Values from experiment

compound	saturation magnetisation (measured) [T]
Ni0.795Fe0.180Mo0.025 (γ, 79 wt% Ni, 4 wt% Mo permalloy)	0.87
Fe (saturation at zero temperature, from moment per atom and number density)	2.199
Fe (industrially pure iron, saturation induction)	2.15
MnFe2O4 (low-temperature limit (T to 0 K))	0.704